| formula | isomer shift [mm/s], measured |
|---|---|
| Sn3(PO4)2 (relative to SnO2, for Sn) | 3.2 |
| ZnS (P63mc, wurtzite, relative to stainless steel; Fe2+ impurity in ZnS, for Fe, 80 K) | 1 |
| EuCl2 (151Eu, Eu2+, against Eu2O3, for Eu, 4.2 K) | -13.98 |
| Fe0.958C0.042 (martensite, vs alpha-Fe; Fe next-nearest neighbour to octahedral C, for Fe, 298 K) | 0.02 |
| SnCo2O4 (Fd-3m, polycrystal, inverse spinel, against BaSnO3, for Sn, 300 K) | 0.215 |
| KSnCl3(H2O) (relative to BaSnO3 source at room temperature, for Sn, 80 K) | 3.73 |
| FeOOH (β, vs α-Fe; doublet with 61.4% of area, for Fe, 298 K) | 0.38 |
| SnCl2(H2O)2 (against SnO2, for Sn, 80 K) | 3.55 |